composition	density (experimental) [g/cm³]
ThS2 (given as specific gravity)	7.36
MnCl2(H2O)4 (298 K)	2.016